In (mean over 0-100 C, 273 to 373 K) by measurement -> heat capacity 27.9 J/(mol K)
Nd (hexagonal) by measurement -> heat capacity 27.45 J/(mol K)